Reported measurements

composition, source, unit cell
"Mn3Zn0.96N (Pm-3m, polycrystal, antiperovskite, 295 K)", lab-measured, a = 3.9 Å
"CaGa2 (P6/mmm, C32)", lab-measured, "a = 4.32 Å, c = 4.32 Å"
Co0.87Fe0.13Si, lab-measured, a = 4.44 Å
"Cd2Bi6S11 (pavonite homologue N=2,2,3)", lab-measured, "a = 13.11 Å, b = 4 Å, c = 35.84 Å"
"Mg10Si3O14(OH)4 (superhydrous phase B, 300 K)", lab-measured, b = 14 Å
"MgAl2O4 (Fd-3m, spinel, 299 K)", lab-measured, a = 8.08 Å
Pr(OH)SO4, lab-measured, "a = 4.49 Å, b = 12.49 Å, c = 7.09 Å"
Pb2MnWO6 (monoclinic), lab-measured, "a = 4.06 Å, b = 4.03 Å, c = 4.06 Å"
"NaTaO3 (orthorhombic perovskite, Pc21n)", lab-measured, "a = 5.49 Å, b = 7.75 Å, c = 5.51 Å"
"Rh0.33Re0.67 (P63/mmc, hcp, prepared in H2 at 600 C)", lab-measured, "a = 2.74 Å, c = 4.37 Å"
"In2O3 (body-centred cubic, 298 K)", lab-measured, a = 10.12 Å
Zn0.75Cd0.25B4O7 (powder), lab-measured, "a = 13.89 Å, b = 8.1 Å, c = 8.64 Å"
"NaBiS2 (Fm-3m, disordered NaCl type)", lab-measured, a = 5.77 Å
VCl2(H2O)4, lab-measured, "a = 5.97 Å, b = 7.17 Å, c = 8.49 Å"
GdPt (FeB type), lab-measured, "a = 5.57 Å, b = 4.46 Å, c = 7.16 Å"
"VOCl (FeOCl type, 300 K)", lab-measured, "a = 3.77 Å, b = 7.93 Å, c = 3.3 Å"
"CoZn (β1, A13)", lab-measured, a = 6.33 Å
NbBr5 (orthorhombic), lab-measured, c = 18.6 Å
"BiFeO3 (R3c, powder, rhombohedral perovskite, calcined at 800 C, multiphase sample)", lab-measured, "a = 5.58 Å, c = 13.88 Å"
NaFe(H2O)6(SO4)2 (amarillite), lab-measured, "a = 8.42 Å, b = 10.84 Å, c = 12.47 Å"
FeOCl (78 K), lab-measured, "a = 3.77 Å, b = 7.87 Å, c = 3.3 Å"
"Ni5P2 (LT, annealed at 850 °C, in Ni-P-Sn multiphase sample)", lab-measured, c = 12.32 Å
Sm(NO3)3(H2O)6, lab-measured, "a = 9.21 Å, b = 11.65 Å, c = 6.78 Å"
Mn(OH)Cl (alpha), lab-measured, "a = 6.07 Å, b = 6.91 Å, c = 11.46 Å"
Nd2NiB10 (298 K), lab-measured, "a = 5.61 Å, b = 11.19 Å, c = 4.18 Å"
ZrTe3 (monoclinic), lab-measured, "a = 5.86 Å, b = 3.92 Å, c = 10.09 Å"
LaS2 (high-temperature orthorhombic), lab-measured, "a = 8.13 Å, b = 16.34 Å, c = 4.14 Å"
Er13Ge6O31(OH) (R3), lab-measured, "a = 15.62 Å, c = 9.4 Å"
"NdOCl (P4/nmm, PbFCl type)", lab-measured, "a = 4.03 Å, c = 6.76 Å"
"HoSb (Fm-3m, NaCl type)", lab-measured, a = 6.13 Å
"NiAs (P63/mmc, NiAs type, composition may deviate from nominal)", lab-measured, "a = 3.61 Å, c = 5.03 Å"
Yb5Ga2Sb6 (orthorhombic), lab-measured, c = 4.4 Å